Experimental results

Nb0.78U0.22 (γ, chemical interdiffusion, for Nb, 1673 to 1873 K) | lab-measured | activation energy of diffusion 73.5 kcal/mol
In (face-centred tetragonal, for In, in the basal plane, 317 to 417 K) | lab-measured | activation energy of diffusion 18.7 kcal/mol
Co0.806Ni0.194 (polycrystal, contains 0.1-0.2% Mg, for Co, 1433 to 1683 K) | lab-measured | activation energy of diffusion 65.9 kcal/mol
KAlSi3O8 (sanidine, for Ar) | lab-measured | activation energy of diffusion 40 kcal/mol
Na (polycrystal, for Ag, 298 to 351 K) | lab-measured | activation energy of diffusion 5.11 kcal/mol
NiAl2O4 (spinel, for Ni) | lab-measured | activation energy of diffusion 55 kcal/mol
UO2 (apparent, approximate value, for Xe, 1073 to 1373 K) | lab-measured | activation energy of diffusion 48 kcal/mol
Ag (interdiffusion, 0-2 at.% Cu, for Cu, 1023 to 1073 K) | lab-measured | activation energy of diffusion 43.9 kcal/mol
TiH2 (for H) | lab-measured | activation energy of diffusion 10.2 kcal/mol
C (graphite, for Th, along c, 2073 to 2473 K) | lab-measured | activation energy of diffusion 114.7 kcal/mol
Fe0.8959Mn0.1041 (polycrystal, for Mn, 983 to 1573 K) | lab-measured | activation energy of diffusion 63.7 kcal/mol
KAl11O17 (β-Al2O3, for K, in the basal plane, 473 to 673 K) | lab-measured | activation energy of diffusion 5.36 kcal/mol
Zr (polycrystal, for Mn, 1173 to 1473 K) | lab-measured | activation energy of diffusion 33.6 kcal/mol
Ni (polycrystal, for Ce, 973 to 1373 K) | lab-measured | activation energy of diffusion 60.8 kcal/mol
U (Im-3m, γ (bcc), high-temperature linear part of Arrhenius plot, for Nb) | lab-measured | activation energy of diffusion 39.65 kcal/mol
Mg (for Mg, in the basal plane, 740 to 908 K) | lab-measured | activation energy of diffusion 32.5 kcal/mol